lithium indium disulfide
Bandgap: 3.57 eV

lutetium(III) iodide
Bandgap: 4.2 eV